Reported measurements

CaMg(CO3)2 (R-3, dolomite, specific gravity of mineral) by measurement -> density 2.8 g/cm³
Al3Ti (I4/mmm, DO_22) by measurement -> density 3.2 g/cm³
MgH(PO4)(H2O)7 (phosphorroesslerite) by measurement -> density 1.7 g/cm³
UN (Fm-3m, NaCl type, theoretical (X-ray) density) by measurement -> density 14 g/cm³
K2Mg(SO4)2(H2O)4 (leonite) by measurement -> density 2.2 g/cm³
Al (cubic) by measurement -> density 2.7 g/cm³
MgFe2O4 (magnesioferrite) by measurement -> density 4.5 g/cm³
PbSO4 (anglesite, average for mineral) by measurement -> density 6.3 g/cm³
P2O5 (amorphous) by measurement -> density 2.4 g/cm³
CuS (P63/mmc, covellite) by measurement -> density 4.8 g/cm³
Pt (fcc, 293 K) by measurement -> density 21 g/cm³
Ca2SiO4 (P-3m1, powder, α, 1773 K) by measurement -> density 3 g/cm³
Am (298 K) by measurement -> density 14 g/cm³
InBr (orthorhombic, 298 K) by measurement -> density 5 g/cm³
FeS2 (Pnnm, marcasite, given as specific gravity) by measurement -> density 4.9 g/cm³
PuRe2 (P63/mmc, MgZn2 type, from X-ray cell) by measurement -> density 18 g/cm³
KNi(H2O)2Al2(PO4)3 (monoclinic, calculated from X-ray cell) by measurement -> density 2.9 g/cm³
Yb (Fm-3m, fcc) by measurement -> density 7 g/cm³
SrPt5 (P6/mmm, Cu5Ca type) by measurement -> density 16 g/cm³
ZrO2 (film, crystalline anodic oxide on Zr) by measurement -> density 5.7 g/cm³
Cu (99.9% purity) by measurement -> density 9 g/cm³
ZrO2 (tetragonal, theoretical full density) by measurement -> density 6.1 g/cm³
Lu (293 K) by measurement -> density 9.7 g/cm³
MgFe2O4 by measurement -> density 4.5 g/cm³